formula, source, density [g/cm³]
K4P2O7(H2O)3 (298 K), experimental, 2.33
K2Mg(SO4)2(H2O)6 (schoenite (picromerite)), experimental, 2.03